Experiments find that Y3Fe5O12 (zero field, 2.31 mm2 cross-section, along [321], 2.5 K) has a thermal conductivity of 0.0137 W/(cm K). Experiment gives ZnS (230 K) a thermal conductivity of 0.39 W/(cm K). Experiment gives Au (99.999+% pure, 900 K) a thermal conductivity of 2.85 W/(cm K). Experiments find that CaSnO3 (ceramic, sample density 5.08 g/cm3, water absorption 0.57%, 411 K) has a thermal conductivity of 0.0323 W/(cm K). Experiments find that Y3Al5O12 (Ia-3d, garnet, 200 K) has a thermal conductivity of 0.21 W/(cm K). Experiment gives Zr (1973 K) a thermal conductivity of 0.31 W/(cm K). Experiment gives S (polycrystal, rhombic (α), 300 K) a thermal conductivity of 0.00269 W/(cm K). Experiment gives YLiF4 (tetragonal, Nd-doped laser crystal) a thermal conductivity of 0.06 W/(cm K). Experiments find that MgF2 (P42/mnm, rutile) has a thermal conductivity of 0.2 W/(cm K). Experiment gives Mo (Im-3m, bcc) a thermal conductivity of 1.424 W/(cm K). Experiments find that Cd (70 K) has a thermal conductivity of 1.08 W/(cm K). Experiments find that Mg (hexagonal, 298 K) has a thermal conductivity of 1.59 W/(cm K). Experiment gives Ga0.25In0.75As (polycrystal, 300 K) a thermal conductivity of 0.08 W/(cm K). Experiment gives Ta (purity at least 99.9%, 80 K) a thermal conductivity of 0.603 W/(cm K). Experiment gives Al2O3 (ceramic, alumina substrate) a thermal conductivity of 0.2 W/(cm K). Experiments find that Ga2Se3 (lattice part, 298 K) has a thermal conductivity of 0.005 W/(cm K). Experiment gives Er (along b, 298 K) a thermal conductivity of 0.13 W/(cm K). Experiments find that SnO2 (ceramic, 98 wt% SnO2, bulk density 6.56 g/cm3, 310.5 K) has a thermal conductivity of 0.302 W/(cm K). Experiment gives Ag (high-purity, 600 K) a thermal conductivity of 4.12 W/(cm K). Experiments find that Al has a thermal conductivity of 2.165 W/(cm K). Experiments find that Mg0.99Ni0.01O (ceramic, solid solution, corrected to zero porosity, 1361.2 K) has a thermal conductivity of 0.0582 W/(cm K). Experiment gives S (amorphous, 300 K) a thermal conductivity of 0.00209 W/(cm K). Experiments find that BeO (polycrystal, recommended values, 99.5% pure, 98% dense, 300 K) has a thermal conductivity of 2.72 W/(cm K). Experiment gives B4C a thermal conductivity of 0.27 W/(cm K).